Reported measurements

- Hg (solid): superconducting temperature (measured) 4.1 K
- Nb3Sn (maximum reported value): superconducting temperature (measured) 18 K
- Sn: superconducting temperature (measured) 3.8 K
- Ti0.7591Nb0.1802Al0.0607 (annealed 1050 C and water quenched): superconducting temperature (measured) 4.8 K
- YBa2Cu3O6.90 (powder, orthorhombic Y123): superconducting temperature (measured) 92 K
- MgB2 (polycrystal, undoped Fe-sheathed tape, minor MgO impurity): superconducting temperature (measured) 38 K
- Nb0.63Ti0.37 (Im-3m, bcc): superconducting temperature (measured) 9.2 K
- Tl (P63/mmc, α-Tl, hcp): superconducting temperature (measured) 2.4 K
- TlBaSrCuO5 (P4/mmm, tetragonal, slow cooled in nitrogen, oxygen content lowered): superconducting temperature (measured) 43 K
- LaSi2 (I41/amd, C_c): superconducting temperature (measured) 2.3 K
- Nb3Ge (Pm-3n, film, A15, chemical vapor deposition): superconducting temperature (measured) 22 K
- Fe0.108Co0.297Ni0.202Rh0.073Ir0.320Zr2 (I4/mcm, CuAl2 type): superconducting temperature (measured) 6.7 K
- NpPd5Al2 (I4/mmm, ZrNi2Al5 type): superconducting temperature (measured) 4.9 K
- Bi2Sr2CuO6 (approximate): superconducting temperature (measured) 10 K
- Tl (natural isotopic composition): superconducting temperature (measured) 2.4 K
- MgB2 (P6/mmm, film, AlB2 type, c-axis oriented HPCVD film): superconducting temperature (measured) 41 K
- Sr0.8La0.2FFeAs (1111): superconducting temperature (measured) 36 K
- PdH0.89: superconducting temperature (measured) 3.5 K
- V3Pt (Pm-3n, A-15): superconducting temperature (measured) 3.2 K
- Ag0.15Sn0.15Pb0.15Bi0.15In0.4Te (Fm-3m, NaCl-type): superconducting temperature (measured) 2.7 K
- Y0.4Ba0.6CuO2.22 (onset): superconducting temperature (measured) 92 K
- Nb3Al (A15): superconducting temperature (measured) 18 K
- Bi2Sr2CaCu2O8 (ceramic): superconducting temperature (measured) 86 K
- YBa2(Cu0.99Fe0.01)3O7: superconducting temperature (measured) 91 K
- Ta3Be2: superconducting temperature (measured) 1 K
- NbBe2 (cubic): superconducting temperature (measured) 2.1 K
- CaAu5 (F-43m, AuBe5 type): superconducting temperature (measured) 0.38 K
- Bi2Sr2CaCu2O8 (optimal stoichiometry): superconducting temperature (measured) 85 K
- U0.9842Ce0.0158Be13: superconducting temperature (measured) 0.55 K
- LuRh4B4: superconducting temperature (measured) 11 K
- Al (film, 20 nm disordered film, evaporated on quartz at 4 K, not annealed): superconducting temperature (measured) 2.6 K
- Tl2Ca2Ba2Cu3O10 (bulk superconductivity; oxygen content nominal): superconducting temperature (measured) 125 K